Reported measurements

According to lab measurements, FeF2 (for Fe, 300 K) has a quadrupole splitting of 2.7 mm/s.
According to lab measurements, FeTiO3 (ilmenite, ilmenite component in lunar fines, for Fe, 78 K) has a quadrupole splitting of 1.1 mm/s.
According to lab measurements, Ru(NH3)5(NO)Cl3(H2O) (half e2qQ of the excited state, for Ru, 4.2 K) has a quadrupole splitting of 0.39 mm/s.
In the laboratory, ZnFe2O4 (ceramic, quenched from 1000 C, for Fe, 298 K) shows a quadrupole splitting of 0.32 mm/s.
In the laboratory, (Al0.96Fe0.03Mn0.01)2SiO5 (andalusite, octahedral Fe3+, for Fe, 298 K) shows a quadrupole splitting of 1.76 mm/s.
In the laboratory, SrFe10O19 (P63/mmc, powder, magnetoplumbite, 2a site, nominal Fe-deficient composition, for Fe, 298 K) shows a quadrupole splitting of 0.18 mm/s.
According to lab measurements, Cu0.5Co0.5Fe1.97Sm0.03O4 (Fd-3m, powder, spinel, B site, magnetically split sextet, for Fe, 298 K) has a quadrupole splitting of 0.1926 mm/s.
According to lab measurements, Sn2IF3 (for Sn, 80 K) has a quadrupole splitting of 1.34 mm/s.
According to lab measurements, TbMn6Sn5.4Ga0.6 (Sn-2d site, moments along c, for Sn, 167 K) has a quadrupole splitting of 1.56 mm/s.
According to lab measurements, Fe2(PO4)O (Pnma, α, Fe(III) site, for Fe, 295 K) has a quadrupole splitting of 0.981 mm/s.
In the laboratory, Cu0.5Co0.5Fe1.97Gd0.03O4 (powder, spinel, B site, magnetic sextet, for Fe, 298 K) shows a quadrupole splitting of 0.1505 mm/s.
According to lab measurements, NpCo2 (for Np, 4.2 K) has a quadrupole splitting of 0.4 mm/s.